| composition | Curie temperature [K], lab-measured |
|---|---|
| Rh2MnPb (Fm-3m, L2_1) | 338 |
| FeCr2S4 (spinel) | 193 |